composition	unit cell (experimental)
CuPbAsS3 (seligmannite)	b = 8.747 Å
MnO(OH) (manganite)	a = 8.94 Å, b = 5.28 Å, c = 5.74 Å